{"formula": "CrF3(H2O)4", "source": "lab-measured", "density [g/cm³]": 2.18}
{"formula": "Fe (purified iron, 99.95% Fe)", "source": "lab-measured", "density [g/cm³]": 7.88}
{"formula": "Hg3S2I2 (orthorhombic)", "source": "lab-measured", "density [g/cm³]": 7.045}
{"formula": "Ba(Bi0.5Nb0.5)O3 (perovskite-type)", "source": "lab-measured", "density [g/cm³]": 6.948}